{"formula": "Na2HPO4(H2O)12 (at 671 nm, least principal value)", "source": "lab-measured", "refractive index": 1.429}
{"formula": "S (at 589 nm, orthorhombic)", "source": "lab-measured", "refractive index": 2.04}
{"formula": "Al2O3 (at 302.15 nm, sapphire)", "source": "lab-measured", "refractive index": 1.8135}
{"formula": "Ag (at 4762 nm)", "source": "lab-measured", "refractive index": 2.9}
{"formula": "KMoCl4 (N'p, least principal value)", "source": "lab-measured", "refractive index": 1.897}
{"formula": "SrF2 (at 404.6 nm, 288 K)", "source": "lab-measured", "refractive index": 1.4461}
{"formula": "Be3Al2Si6O18 (at 589 nm, beryl, flux-grown, coloured by dopants, in the basal plane)", "source": "lab-measured", "refractive index": 1.572}
{"formula": "CaF2 (Fm-3m, at 200 nm, fluorite)", "source": "lab-measured", "refractive index": 1.496}
{"formula": "Al(OH)3 (at 589 nm, gibbsite, middle principal value, 298 K)", "source": "lab-measured", "refractive index": 1.566}
{"formula": "Ca (at 633 nm)", "source": "lab-measured", "refractive index": 0.3}
{"formula": "C (at 200 nm, graphite, in the basal plane, 298 K)", "source": "lab-measured", "refractive index": 0.82868}
{"formula": "Pb3MgNb2O9 (at 632.8 nm, 298 K)", "source": "lab-measured", "refractive index": 2.53}
{"formula": "SrTiO3 (at 5303.4 nm, 299 K)", "source": "lab-measured", "refractive index": 2.1005}
{"formula": "SiO2 (amorphous, at 1500 nm, fused quartz, Homosil/Herasil/Infrasil)", "source": "lab-measured", "refractive index": 1.4447}
{"formula": "BaF2 (film, at 2500 nm, indicative, varies with preparation)", "source": "lab-measured", "refractive index": 1.48}
{"formula": "B2O3 (amorphous, at 589 nm, glass)", "source": "lab-measured", "refractive index": 1.447}